Reported measurements

[experimental] Al2O3 (hexagonal): melting point = 2043 °C
[experimental] CaMg2Al16O27: melting point = 1760 °C
[experimental] MnTiO3: melting point = 1404 °C
[experimental] HCl (solid): melting point = -116 °C